Experimental results

In the laboratory, WN (powder, cubic) shows a unit cell of a = 4.12 Å.

According to lab measurements, SrGeOS2 (orthorhombic) has a unit cell of b = 8.062 Å.

According to lab measurements, Na0.6VS2 (type I) has a unit cell of a = 3.346 Å, c = 21.02 Å.

In the laboratory, CuTb3SnSe7 (hexagonal) shows a unit cell of a = 10.189 Å, c = 6.364 Å.